{"formula": "Pb (approximate, rounded average value)", "source": "experimental", "Young's modulus [GPa]": 16}
{"formula": "SiO2 (amorphous, film, PECVD, 1-3 um thick)", "source": "experimental", "Young's modulus [GPa]": 64}
{"formula": "Mg2Al4Si5O18 (ceramic, cordierite)", "source": "experimental", "Young's modulus [GPa]": 130}
{"formula": "Al2O3 (R-3c, ceramic, α (corundum), purity >99.8%, grain size 3-6 um)", "source": "experimental", "Young's modulus [GPa]": 380}
{"formula": "LiNbO3", "source": "experimental", "Young's modulus [GPa]": 170}
{"formula": "Au", "source": "experimental", "Young's modulus [GPa]": 78}
{"formula": "Cu (commercially pure)", "source": "experimental", "Young's modulus [GPa]": 130}
{"formula": "Sn", "source": "experimental", "Young's modulus [GPa]": 48}
{"formula": "Ti (polycrystal, commercially pure, JIS grade 2, 298 K)", "source": "experimental", "Young's modulus [GPa]": 106}
{"formula": "C (Fd-3m, diamond, isotropic average, indenter material)", "source": "experimental", "Young's modulus [GPa]": 1140}
{"formula": "Cu (Fm-3m, fcc, along [100])", "source": "experimental", "Young's modulus [GPa]": 69}
{"formula": "Al6.8Cr6.8Mo6.8Ti6.8Zr6.8N66 (Fm-3m, film, NaCl type fcc)", "source": "experimental", "Young's modulus [GPa]": 236}
{"formula": "SiC (hexagonal (α), 1473 K)", "source": "experimental", "Young's modulus [GPa]": 352}
{"formula": "SiO2 (amorphous, fused silica, 298 K)", "source": "experimental", "Young's modulus [GPa]": 73}
{"formula": "NiTi (polycrystal, austenite, rolled 100 um plate, annealed at 823 K, measured near Af, 337 K)", "source": "experimental", "Young's modulus [GPa]": 53}
{"formula": "Be (P63/mmc, hcp)", "source": "experimental", "Young's modulus [GPa]": 290}
{"formula": "BeO (ceramic, 99.5% BeO substrate)", "source": "experimental", "Young's modulus [GPa]": 344}
{"formula": "Co (in tension)", "source": "experimental", "Young's modulus [GPa]": 207}
{"formula": "Mo (polycrystal, drawn wire)", "source": "experimental", "Young's modulus [GPa]": 329}
{"formula": "LaB6 (Pm-3m, CaB6 type)", "source": "experimental", "Young's modulus [GPa]": 479}
{"formula": "Si3N4 (ceramic, from polysilazane precursor, extremely dense)", "source": "experimental", "Young's modulus [GPa]": 310}
{"formula": "Ti (polycrystal, commercially pure, unalloyed grades, 589 K)", "source": "experimental", "Young's modulus [GPa]": 87}
{"formula": "Ca0.07Ba0.23Co3.95Ni0.05Sb12 (Im-3, polycrystal, filled skutterudite, 96% dense, ball milled and hot pressed, 298 K)", "source": "experimental", "Young's modulus [GPa]": 134}
{"formula": "Al2O3 (R-3c, ceramic, α, dense sintered, approximate, 298 K)", "source": "experimental", "Young's modulus [GPa]": 400}